- Zr: linear thermal expansion coefficient (measured) 5.58 10⁻⁶/K
- Fe (273 to 373 K): linear thermal expansion coefficient (measured) 11.5 10⁻⁶/K
- S (orthorhombic, along a, 298 K): linear thermal expansion coefficient (measured) 71.4 10⁻⁶/K
- Xe (solid, 12 K): linear thermal expansion coefficient (measured) 43 10⁻⁶/K
- TiNi: linear thermal expansion coefficient (measured) 10.4 10⁻⁶/K
- Se (metallic selenium, 293 K): linear thermal expansion coefficient (measured) 37 10⁻⁶/K
- MgO (ceramic, theoretical density): linear thermal expansion coefficient (measured) 12 10⁻⁶/K
- Sb (rhombohedral, 273 K): linear thermal expansion coefficient (measured) 9.2 10⁻⁶/K
- Bi (rhombohedral, along c, 293 K): linear thermal expansion coefficient (measured) 16.2 10⁻⁶/K
- SiO2 (amorphous, silica glass, 273 to 1273 K): linear thermal expansion coefficient (measured) 0.54 10⁻⁶/K
- Sn (273 to 373 K): linear thermal expansion coefficient (measured) 23 10⁻⁶/K
- CdCO3 (R-3c, calcite type, along c, 298 K): linear thermal expansion coefficient (measured) 18.98 10⁻⁶/K
- Pu (delta prime, 723 to 753 K): linear thermal expansion coefficient (measured) -58 10⁻⁶/K
- KI (Fm-3m, rock-salt, 4 K): linear thermal expansion coefficient (measured) 0.018 10⁻⁶/K
- NaBrO3 (393 K): linear thermal expansion coefficient (measured) 42.5 10⁻⁶/K
- Ta: linear thermal expansion coefficient (measured) 5.9 10⁻⁶/K
- MgO (293 to 1473 K): linear thermal expansion coefficient (measured) 14.45 10⁻⁶/K
- Al (10 K): linear thermal expansion coefficient (measured) 0.036 10⁻⁶/K
- BeO (ceramic, substrate ceramic, density 2.85 g/cm3, 298 to 773 K): linear thermal expansion coefficient (measured) 7.5 10⁻⁶/K
- Al6Si2O13 (ceramic, mullite): linear thermal expansion coefficient (measured) 3.9 10⁻⁶/K
- V (283 to 333 K): linear thermal expansion coefficient (measured) 8.96 10⁻⁶/K
- CaMgSiO4 (monticellite, along a): linear thermal expansion coefficient (measured) 13.65 10⁻⁶/K
- Fe2B (I4/mcm, CuAl2 type): linear thermal expansion coefficient (measured) 7.85 10⁻⁶/K
- C (Fd-3m, film, diamond, polycrystalline film, low non-diamond carbon, 873 K): linear thermal expansion coefficient (measured) 3.84 10⁻⁶/K